Reported measurements

compound, source, band gap [eV]
"Ga0.5In0.5P (film, nearly disordered, slight CuPt-B ordering, grown on (-115) GaAs, photoluminescence, 298 K)", experimental, 1.9
"(In0.25Ga0.75)2O3 (film, PLD film)", experimental, 4.55
Cu2O, experimental, 1.95
"CdSb (Pbca, orthorhombic, indirect)", experimental, 0.56
"AgGaSe2 (I-42d, chalcopyrite, 300 K)", experimental, 1.83
AgGaS2, experimental, 2.56
Bi2Mo2O9, experimental, 3.1
KGaSnS4 (cubic), experimental, 2.1
"In0.14Ga0.86N (film, pseudomorphic (strained) on GaN, from dielectric-function model fit, spectroscopic ellipsometry, 298 K)", experimental, 2.95
"SiO2 (amorphous, photoconductivity threshold taken as the gap, photoconductivity)", experimental, 8.8
Bi2S3 (298 K), experimental, 1.3
TaON (noble-metal-loaded photocatalyst), experimental, 2.4
"ZnS (α, direct, 300 K)", experimental, 3.8
"GaAs (F-43m, zinc blende, direct, extrapolated to 0 K, 0 K)", experimental, 1.52
"ReSi1.75 (monoclinic, indirect)", experimental, 0.15
"CuAlSe2 (I-42d, chalcopyrite, direct)", experimental, 2.7